Measured properties

In the laboratory, La2O3 (amorphous, film, at 300 nm) shows a refractive index of 1.98. According to lab measurements, Cu2Mg2(CO3)(OH)6(H2O)2 (at 589 nm, callaghanite, greatest principal value) has a refractive index of 1.68.